Task: give the experimental result for CoO (Fm-3m, rock salt, Hill average from single-crystal constants, 300 K).
Answer: longitudinal speed of sound 6.612 km/s

Q: What longitudinal speed of sound has been measured for TlSr2PrCu2O7 (ceramic, 1212, corrected for porosity, 10 MHz, minor 1201 phase present, 80 K)?
A: 3.5 km/s.

Q: What longitudinal speed of sound has been measured for LiF (along [100], 293 K)?
A: 6.63 km/s.

Task: give the experimental result for MgSiO3 (Pnma, perovskite, 298 K).
Answer: longitudinal speed of sound 10.86 km/s